In2O3 (Mn2O3 type, 298 K) | experimental | formation enthalpy -222 kcal/mol
FeMoO4 (298 K) | experimental | formation enthalpy -258 kcal/mol
Co (face-centered cubic, relative to hexagonal Co, 298 K) | experimental | formation enthalpy 0.11 kcal/mol
Al2SiO5 (sillimanite, 298 K) | experimental | formation enthalpy -620 kcal/mol
Rh2O (298 K) | experimental | formation enthalpy -23 kcal/mol
Pu2O3 (β, 298 K) | experimental | formation enthalpy -410 kcal/mol
NaCrO2 (298 K) | experimental | formation enthalpy -209 kcal/mol
Ni3C (298 K) | experimental | formation enthalpy 9 kcal/mol
Na2B6O10 (298 K) | experimental | formation enthalpy -1100 kcal/mol
As2O5 (298 K) | experimental | formation enthalpy -221 kcal/mol
KNO3 (prismatic) | experimental | formation enthalpy -119 kcal/mol
MgSO4(H2O)2 (298 K) | experimental | formation enthalpy -453 kcal/mol